Values from experiment

[measured] PbWO4 (P21/c, III (high-pressure form), calculated from cell): density = 9.19 g/cm³
[measured] CaMgSi2O6 (diopside): density = 3.2 g/cm³
[measured] NaMgF3 (Pnma, neighborite, calculated from X-ray cell): density = 3.06 g/cm³
[measured] Al2O3 (ceramic, 99.5% purity, 296 K): density = 3.9 g/cm³
[measured] Ho2S3: density = 6.06 g/cm³
[measured] WS2 (tungstenite, hexagonal, 283 K): density = 7.5 g/cm³
[measured] Ta (bcc, 293 K): density = 16.69 g/cm³
[measured] Na7H4Mn(IO6)3(H2O)17 (Pbcn, directly measured, 298 K): density = 2.489 g/cm³
[measured] Pb2(SO4)O (C2/m, lanarkite, measured specific gravity): density = 6.92 g/cm³
[measured] Al (relative density, >99% Al, 298 K): density = 2.7 g/cm³
[measured] SiC (hexagonal, 293 K): density = 3.21 g/cm³
[measured] Cu0.935Ni0.065: density = 8.9 g/cm³
[measured] Cr2B3 (theoretical density): density = 5.6 g/cm³
[measured] Al2O3 (R-3c, corundum, ruby gemstone): density = 4 g/cm³
[measured] KF (Fm-3m, rock salt, measured specific gravity): density = 2.52 g/cm³
[measured] Fe0.94Si0.06 (cubic, 298 K): density = 7.684 g/cm³
[measured] C (graphite, 300 K): density = 2.24 g/cm³
[measured] CuS (P63/mmc, covellite, calculated from X-ray cell): density = 4.602 g/cm³
[measured] Cu0.875InSnS4 (cubic): density = 4.7 g/cm³
[measured] Bi2Mo3O12 (α): density = 6.197 g/cm³
[measured] CaHPO4 (monetite, specific gravity): density = 2.929 g/cm³
[measured] Pt0.678Rh0.322 (20% Rh, taken as weight percent): density = 18.8 g/cm³
[measured] Ta2O5 (α, tetragonal): density = 8.2 g/cm³
[measured] HgS (P3121, cinnabar): density = 8.09 g/cm³
[measured] H2O (P41212, ice III, 110 K): density = 1.15 g/cm³
[measured] Pb5(AsO3)3Cl (finnemanite): density = 7.265 g/cm³
[measured] FeAl2O4 (hercynite): density = 4.3 g/cm³
[measured] NaCaSr3Y(CO3)6(H2O)3 (P1, donnayite-(Y), X-ray density from cell): density = 3.266 g/cm³
[measured] SiC (full (theoretical) density): density = 3.21 g/cm³
[measured] MnSeO4 (Cmcm, α, NiSO4 type): density = 4.175 g/cm³
[measured] BaThO3 (given as specific gravity): density = 7.66 g/cm³
[measured] NaLi2PO4 (Pnma, nalipoite): density = 2.58 g/cm³